- Gd3Co11B4 (4h site, for B, 4.2 K): hyperfine field (experimental) 6.8 T